NiWO4 (component 22, at 5-500 kHz, along b, 298 K) by measurement -> static permittivity 13.6
Ca0.3Li0.2Nd0.3Dy0.1TiO3 (ceramic, microwave frequency) by measurement -> static permittivity 97.6
Se (red monoclinic, 276 K) by measurement -> static permittivity 7.39
Be3Al2Si6O18 (beryl, at radio frequencies, in the basal plane) by measurement -> static permittivity 6.59
Ta2O5 (film, 50 nm gate dielectric film) by measurement -> static permittivity 23
AgBr (bromirite) by measurement -> static permittivity 12.4
Al2O3 by measurement -> static permittivity 9.3
Li0.0582Na0.4559K0.4559Ba0.03Nb0.97Ti0.03O3 (ceramic, perovskite, at 1 kHz) by measurement -> static permittivity 800
BeO (ceramic, X-band) by measurement -> static permittivity 6.7
PbZr0.55Ti0.45O3 (film, rhombohedral perovskite, [111]-oriented film, 600 nm thick, along [111]) by measurement -> static permittivity 1170
CoNb2O6 (5 to 500 kHz, along a, 298 K) by measurement -> static permittivity 18.4
SiO2 (amorphous, fused silica, 100 Hz to 10 GHz, 300 K) by measurement -> static permittivity 3.78
NaNO2 (orthorhombic, eps33, clamped, along axis 3) by measurement -> static permittivity 4.18
KNbO3 (orthorhombic, eps22, clamped, along b, 298 K) by measurement -> static permittivity 780
La6MgTi4O18 (ceramic, microwave) by measurement -> static permittivity 36.3
MnNb2O6 (5 to 500 kHz, along a, 298 K) by measurement -> static permittivity 17.4
LaScO3 (amorphous, film, approximate, common value for the scandates) by measurement -> static permittivity 22
Ca(Li0.233Nb0.467Sn0.3)O3 (Pnma, ceramic, orthorhombic perovskite, CaTiO3 type, at 11-13 GHz, oxygen-deficient (O3-delta), sintered 1150 C 5 h, bulk density 4.44 g/cm3) by measurement -> static permittivity 23.5
Al2O3 (ceramic, alumina insulator ceramic, at 1 MHz) by measurement -> static permittivity 9
Bi0.73Ba0.27Fe0.69Ti0.29Zn0.02O3 (ceramic, eps33 at constant stress, poled, coarse-grained, 0.17 wt% MnO2) by measurement -> static permittivity 570
Ca4Nb2O9 (ceramic, at microwave frequency) by measurement -> static permittivity 28
NaNbO3 (small AC field, antiferroelectric, along a, 298 K) by measurement -> static permittivity 76
BaWO4 (ceramic, scheelite, microwave frequency) by measurement -> static permittivity 8.1
GaN (hexagonal, along a) by measurement -> static permittivity 9.5
DyTi0.5W0.5O4 (ceramic, scheelite, microwave frequency) by measurement -> static permittivity 19.8
CaTiO3 (polycrystal, at 1 MHz, 298 K) by measurement -> static permittivity 150
Al2O3 (at 3 GHz, 293 K) by measurement -> static permittivity 9.6
PbZr0.52Ti0.48O3 (film, at 1 kHz, random orientation) by measurement -> static permittivity 1310
SiO2 (amorphous, fused silica, representative value, low audio frequency, 298 K) by measurement -> static permittivity 3.8
Nd2Ti2O7 (ceramic, microwave frequency) by measurement -> static permittivity 36
Bi2(Zn0.3333Nb0.6667)2O7 (ceramic, monoclinic pyrochlore, approximate value) by measurement -> static permittivity 80
Ge (300 K) by measurement -> static permittivity 16.3